- Bi2Te3 (for Cd, along c): activation energy of diffusion (measured) 1.8 eV
- GaAs (interstitial, for Cu, 673 K): activation energy of diffusion (measured) 0.53 eV